Experimental results

Q: What Young's modulus has been measured for ZnS?
A: 74 GPa.

Task: give the experimental result for Al (polycrystal, annealed, 73 K).
Answer: Young's modulus 76 GPa

Q: What Young's modulus has been measured for W (polycrystal)?
A: 397 GPa.

Task: give the experimental result for Al2O3 (R-3c, α, sapphire, along 45° to c).
Answer: Young's modulus 352 GPa